Reported measurements

[measured] CaF2 (Fm-3m, fluorite, intrinsic, for Sr): diffusion prefactor D0 = 170000 cm²/s
[measured] Pb (for Sb, 461 to 588 K): diffusion prefactor D0 = 0.29 cm²/s
[measured] ZnCr2O4 (spinel, for Zn): diffusion prefactor D0 = 60 cm²/s
[measured] Be (chemical diffusion, 0-0.2 at% Fe, for Fe, 1073 to 1373 K): diffusion prefactor D0 = 1 cm²/s
[measured] Ge (for Li, 573 to 773 K): diffusion prefactor D0 = 0.0091 cm²/s
[measured] GaAs (for Se): diffusion prefactor D0 = 3000 cm²/s
[measured] Si (for Bi): diffusion prefactor D0 = 1000 cm²/s
[measured] Mo0.65W0.35 (polycrystal, for W, 1773 to 2673 K): diffusion prefactor D0 = 6.9 cm²/s